Experiments find that Zr (at 488 nm, in the basal plane) has a refractive index of 1.6.